[measured] Sm2TiO5 (film, oxidised Sm/TiO2 bilayer on quartz, Tauc plot, 298 K): optical gap = 4.7 eV
[measured] ZnO (film, undoped, before thermal annealing): optical gap = 3.36 eV
[measured] CuInSe2 (film, p-type, vacuum annealed at 300 C, some Se loss): optical gap = 1.02 eV
[measured] CuInS2 (film, chalcopyrite, p-type, sulfurized electrodeposited Cu-In film, UV-Vis absorption): optical gap = 1.53 eV
[measured] CdTe (film, approximate; anodic film on Cd, containing oxygen, photocurrent spectroscopy): optical gap = 1.5 eV
[measured] Cu2O (film, direct, electrodeposited, optical absorption): optical gap = 1.99 eV
[measured] GaAs (amorphous, film, unhydrogenated stoichiometric film, sputtered at 290 C): optical gap = 1.55 eV
[measured] AgSbS2 (300 K): optical gap = 1.73 eV
[measured] Zr(OH)4 (film, indirect, outer layer of anodic film on Zr, photocurrent spectroscopy): optical gap = 2.75 eV
[measured] BaHf0.5Ti0.5O3 (amorphous, film, direct allowed transition fit, spectroscopic ellipsometry): optical gap = 4.6 eV
[measured] NiO (charge-transfer gap, approximate): optical gap = 4.0 eV
[measured] Cd0.7Mn0.3Te (low-energy cut-off of photoconductivity, p-type, photoconductivity, 298 K): optical gap = 1.88 eV
[measured] TiO2 (I41/amd, powder, anatase, Fe-doped, Fe/Ti molar ratio 0.10, UV-vis diffuse reflectance): optical gap = 2.97 eV
[measured] Cu6.35P1.12S4.57I0.95 (film, absorption edge position at absorption coefficient 5e4 cm-1, extrapolated to 0 K from 77-300 K data, optical transmission, 0 K): optical gap = 2.56 eV
[measured] Ge2Sb2Te5 (amorphous, Tauc gap, r = 2, approximate, Tauc plot): optical gap = 0.7 eV
[measured] CdSe (direct): optical gap = 1.7 eV
[measured] TiO2 (film, polycrystalline, rutile and anatase both reported, optical absorption edge): optical gap = 3.4 eV
[measured] B0.38C0.194H0.424 (amorphous, film, cathode-mounted plasma-deposited a-B:C:H, optical absorption): optical gap = 3.0 eV
[measured] Cu3SbSe3 (film, direct, p-type, electrodeposited): optical gap = 1.68 eV
[measured] ZnO (film, approximate; nanocrystalline film, 5 nm crystallites, unusual high-pressure-type phase, optical absorption): optical gap = 3.3 eV
[measured] Zn0.7Mg0.3O (P63mc, film, wurtzite, nominal composition, grown at 750 C, optical transmission, 298 K): optical gap = 3.73 eV
[measured] EuS (Fm-3m, rocksalt, 4f7 to 5d conduction band, reflectivity, 298 K): optical gap = 1.65 eV
[measured] BiOBr (powder, nanoflower powder, diffuse reflectance): optical gap = 2.92 eV
[measured] CeO2 (powder, Tauc plot, (αhν)^2, direct; high-surface-area precipitated powder, UV-vis diffuse reflectance): optical gap = 2.95 eV
[measured] As40Se45Sb15 (amorphous, film, after 532 nm laser illumination, indirect Tauc, Tauc plot, 298 K): optical gap = 1.41 eV
[measured] Bi2W2O9 (powder, direct, microspheres of primary nanoparticles, diffuse reflectance Tauc plot): optical gap = 2.76 eV
[measured] SiC (approximate, optical measurements): optical gap = 2.8 eV
[measured] Al2O3 (film, γ, direct gap analysis, VUV absorption edge, 298 K): optical gap = 7.2 eV
[measured] BN (amorphous, film, glow discharge deposited, hexagonal-like bonds, approximate): optical gap = 5.0 eV
[measured] ZnO (P63mc, film, wurtzite, direct, as-grown by chemical bath deposition, Tauc plot and derivative): optical gap = 3.2 eV
[measured] In2O3 (film, direct allowed, 74.3 nm thick, O2 pressure 19E-5 mbar, annealed at 360 C, Tauc plot): optical gap = 3.69 eV
[measured] Na0.48Bi0.48Ba0.04TiO3 (ceramic, direct-gap Tauc plot, UV-visible Tauc plot): optical gap = 3.08 eV